{"formula": "Si (bulk)", "source": "measured", "exciton binding energy [meV]": 15}
{"formula": "CuGaS2 (I-42d, chalcopyrite, 5 K)", "source": "measured", "exciton binding energy [meV]": 29}
{"formula": "AlAs (low temperature)", "source": "measured", "exciton binding energy [meV]": 20}
{"formula": "GaAs (free exciton, n=1, approximate)", "source": "measured", "exciton binding energy [meV]": 4}
{"formula": "GaSb (ground-state exciton effective Rydberg)", "source": "measured", "exciton binding energy [meV]": 2.8}
{"formula": "GaN (β)", "source": "measured", "exciton binding energy [meV]": 26}
{"formula": "CuCl (F-43m, zincblende, exciton Rydberg)", "source": "measured", "exciton binding energy [meV]": 190}
{"formula": "CuBr (F-43m, zincblende, exciton Rydberg)", "source": "measured", "exciton binding energy [meV]": 108}
{"formula": "GaN (300 K)", "source": "measured", "exciton binding energy [meV]": 28}
{"formula": "ZnSe", "source": "measured", "exciton binding energy [meV]": 22}
{"formula": "ZnSe (F-43m, zincblende)", "source": "measured", "exciton binding energy [meV]": 20}
{"formula": "CdTe (free exciton)", "source": "measured", "exciton binding energy [meV]": 10}